Reported measurements

Mg3Si4O10(OH)2 (talc, 2M1 mica type) was studied experimentally, and its unit cell equals a = 5.287 Å, b = 9.158 Å, c = 18.95 Å.
As measured, ThP7 is found to have a unit cell of a = 10.218 Å, b = 10.401 Å, c = 5.671 Å.
Hg5In2Te8 (F-43m, unannealed, 300 K) was studied experimentally, and its unit cell equals a = 12.655 Å.
SrTiO3 (E2_1 (perovskite type)) was studied experimentally, and its unit cell equals a = 3.92 Å.
(PbS)1.12VS2 (monoclinic misfit layer, PbS sublattice) was studied experimentally, and its unit cell equals b = 5.789 Å.
As measured, Ni5P4 (P63mc, Ni5P4 type) is found to have a unit cell of a = 6.796 Å.
As measured, Cu2ZnSiSe4 (orthorhombic) is found to have a unit cell of b = 6.73 Å.
CdI2 (P-3m1, CdI2 type) was studied experimentally, and its unit cell equals a = 4.25 Å.
Pb4Mo4VSbS15 (merelaniite, triclinic pseudo-tetragonal (Q) PbS-type layer subcell) was studied experimentally, and its unit cell equals a = 5.929 Å, b = 5.961 Å, c = 12.03 Å.
As measured, LiNa5Mo9O30 is found to have a unit cell of a = 7.226 Å, b = 37.157 Å, c = 17.94 Å.
As measured, BaCo1.2Ti1.2Fe9.6O19 (P63/mmc, ceramic, M-type hexaferrite, sintered with 3 wt% Bi2O3 and 0.25 wt% Nb2O5) is found to have a unit cell of a = 5.894 Å, c = 23.237 Å.
Hg2Mg (I4/mmm, C11, CaC2 type) was studied experimentally, and its unit cell equals a = 3.83 Å, c = 8.78 Å.
ZnS2 (Pa-3, pyrite, synthesized under high pressure) was studied experimentally, and its unit cell equals a = 5.954 Å.
As measured, Cu2.8Mo6Se8 (R-3, rhombohedral, hexagonal axes) is found to have a unit cell of c = 10.73 Å.
CuMnF6 (monoclinic) was studied experimentally, and its unit cell equals a = 8.57 Å, b = 4.85 Å, c = 13.46 Å.
Fe3Mo3C (cubic M6C) was studied experimentally, and its unit cell equals a = 11.12 Å.